Laboratory data

## Cs8Mo30S32 (R-3, within Mo(2) triangle, for Mo-Mo)
Lab-measured results
bond length: 2.7 Å

## KCrF3 (two short bonds of distorted octahedron, for Cr-F)
Lab-measured results
bond length: 2 Å

## AmN (Fm-3m, rocksalt, for Am-N)
Lab-measured results
bond length: 2.5 Å

## Cs3H(SeO4)2 (high-temperature modification, mean, high-temperature modification, O half hydrogen donor and half acceptor, for Se-O)
Lab-measured results
bond length: 1.7 Å

## Pt (Fm-3m, fcc, for Pt-Pt)
Lab-measured results
bond length: 2.8 Å

## Na4FeO3 (Cc, shortest of three Fe-O bonds, for Fe-O)
Lab-measured results
bond length: 1.9 Å

## SrSO4 (celestite, average over the 12 M-O bonds of the polyhedron, for Sr-O)
Lab-measured results
bond length: 2.8 Å

## Cs2B18O28 (P2221, β, mean, triborate ring internal, four-coordinated B, for B-O, 298 K)
Lab-measured results
bond length: 1.5 Å

## DyCo2Si2 (I4/mmm, ThCr2Si2 type, for Si-Si)
Lab-measured results
bond length: 2.5 Å

## SiI4 (for Si-I)
Lab-measured results
bond length: 2.5 Å

## K2NiAs2 (Cmcm, shared edge, for As-As)
Lab-measured results
bond length: 2.4 Å

## Sm (to 6 neighbours in adjacent layers, for Sm-Sm, 298 K)
Lab-measured results
bond length: 3.6 Å

## YPO4 (I41/amd, zircon type, shorter of two distances in YO8, four bonds, for Y-O)
Lab-measured results
bond length: 2.3 Å

## IrO2 (rutile type, other two of the six M-X bonds, for Ir-O)
Lab-measured results
bond length: 2 Å

## TlBr (Pm-3m, CsCl type, for Tl-Br)
Lab-measured results
bond length: 3.5 Å

## HoAgSn (P63mc, GaGeLi type, for Ho-Ag)
Lab-measured results
bond length: 3.3 Å